Reported measurements

composition	linear thermal expansion coefficient (experimental) [10⁻⁶/K]
Al6Si2O13 (ceramic, mullite, 500 K)	4.4
SiO2 (amorphous, fused quartz, opaque fused quartz)	0.55
Te (in the basal plane, 295 K)	29
PuC (Fm-3m, NaCl type, 298 to 1173 K)	11
Cr (273 to 373 K)	6.2
LiAlSiO4 (along c, 293 to 1073 K)	-18
Kr (solid, 10 K)	56
TaB2 (P6/mmm, AlB2 type)	5.1
Y2W3O12 (orthorhombic, along b, 473 to 1073 K)	-5.1
ZnS	6.7
CoF2 (P42/mnm, rutile, along c, 803 K)	12
TiC	8.6
Zr2(WO4)(PO4)2 (along a, 60 to 300 K)	-7.9
AlN (ceramic)	2.6
Pu2O3 (β (A), La2O3 type hexagonal, along a, 298 to 573 K)	6
BaB2Si2O8 (powder, maleevite, along a, 303 to 1173 K)	16